Measured properties

- Zn (along c): linear thermal expansion coefficient (measured) 63.4 10⁻⁶/K
- Eu (573 K): linear thermal expansion coefficient (measured) 19 10⁻⁶/K
- Fe (773 to 873 K): linear thermal expansion coefficient (measured) 16.1 10⁻⁶/K
- NaIO4 (I41/a, powder, scheelite, along c, 303 K): linear thermal expansion coefficient (measured) 54.87 10⁻⁶/K